- ZnO (P63mc, wurtzite, 300 K): exciton binding energy (measured) 60 meV
- Si (crystalline): exciton binding energy (measured) 15 meV
- BN (film, hexagonal, approximate, indirectly deduced from temperature dependence): exciton binding energy (measured) 740 meV
- InP: exciton binding energy (measured) 4.9 meV
- SiC (F-43m, 3C): exciton binding energy (measured) 27 meV
- GaAs (bulk): exciton binding energy (measured) 4.2 meV
- TlBr (free exciton at direct gap): exciton binding energy (measured) 9 meV
- Re6Se8Cl2 (approximate value): exciton binding energy (measured) 100 meV
- CuGaS2 (Γ4 exciton): exciton binding energy (measured) 39.2 meV
- AgBr (approximate, indirect exciton): exciton binding energy (measured) 30 meV
- GaN (hexagonal): exciton binding energy (measured) 26 meV
- RbF (Frenkel exciton): exciton binding energy (measured) 800 meV
- ZnO (P63mc, wurtzite, 1s state): exciton binding energy (measured) 59.6 meV
- ZnTe (direct exciton): exciton binding energy (measured) 12.8 meV
- CdS (A exciton, 1.8 K): exciton binding energy (measured) 27 meV
- ZnS (free exciton): exciton binding energy (measured) 36 meV
- InAs (F-43m, zincblende, exciton Rydberg): exciton binding energy (measured) 1.5 meV
- CdS (P63mc, wurtzite, A and B excitons): exciton binding energy (measured) 27.4 meV